As measured, Bi1.74Pb0.38Sr1.88CuO6 (heavily overdoped) is found to have a superconducting temperature of 0.5 K.

Ir5Th (hP6 CaCu5 type) was studied experimentally, and its superconducting temperature equals 3.9 K.

HgBa2CuO4 (oxygen-excess, O4+delta) was studied experimentally, and its superconducting temperature equals 94 K.

Tl2Ba2Ca2Cu3O10 (Tl2223, tunnelling sample) was studied experimentally, and its superconducting temperature equals 110 K.

As measured, V3Si (Pm-3n, A15, residual resistivity ratio 29) is found to have a superconducting temperature of 17 K.

As measured, La4Bi3 (I-43d, anti-Th3P4 type, Bi-rich) is found to have a superconducting temperature of 0.13 K.

As measured, Nb0.9617O0.0383 (oxygen dissolved in Nb wire) is found to have a superconducting temperature of 5.8 K.

YBa2Cu3O7 (oxygen stoichiometry approximate) was studied experimentally, and its superconducting temperature equals 94 K.

Sn was studied experimentally, and its superconducting temperature equals 3.7 K.

Bi2Sr2CaCu2O8 (Bi-2212, annealed in air at 800 C, optimally doped) was studied experimentally, and its superconducting temperature equals 90 K.

(MoReRu)0.278(PdPt)0.083 (P63/mmc, hcp) was studied experimentally, and its superconducting temperature equals 4.9 K.

NbN (film, sputtered on oxidized silicon at room temperature, over 200 nm thick) was studied experimentally, and its superconducting temperature equals 14 K.